Laboratory data

composition & method & standard entropy [J/(mol K)] \\
\hline
CsClO3 (298.15 K) & experiment & 151.6 \\
AsS (realgar, 298.15 K) & experiment & 63.51 \\
Zn (P63/mmc, hcp, 298 K) & experiment & 41.6 \\
PbO2 (298 K) & experiment & 69 \\
CuFe2O4 (tetragonal, 298 K) & experiment & 146.7 \\
CuO (monoclinic, 298 K) & experiment & 42.7 \\
MgAl2O4 (298 K) & experiment & 80.62 \\
NiTe2 (CdI2 type, relative to 0 K, zero-point entropy excluded, 298.15 K) & experiment & 120.3 \\
LiAlSi2O6 (β-spodumene, 298.15 K) & experiment & 154.4 \\
MgWO4 (monoclinic, 298 K) & experiment & 101.2 \\
Mg(NO3)2(H2O)6 (298 K) & experiment & 463 \\
KReO4 (298.15 K) & experiment & 167.9 \\
TiB2 (P6/mmm, 298.15 K) & experiment & 28.5 \\
AlN (hexagonal, 298.15 K) & experiment & 20 \\
KCl (Fm-3m, NaCl type, 298 K) & experiment & 82.4 \\
AlOCl (orthorhombic, 298 K) & experiment & 54.4 \\
LiN3 & experiment & 72 \\
CaCO3 (aragonite, 298.15 K) & experiment & 87.95 \\
ZrO2 (monoclinic, assuming zero entropy at 0 K, 298.15 K) & experiment & 49.79 \\
Mg3Al2Si3O12 (pyrope, 298 K) & experiment & 266.27 \\
CdS (P63mc, greenockite, 298.15 K) & experiment & 72.2 \\
Fe3C (α-cementite, 298 K) & experiment & 104.6 \\
AgNO3 (298.15 K) & experiment & 140.63 \\
SrF2 (cubic, 298 K) & experiment & 82.1 \\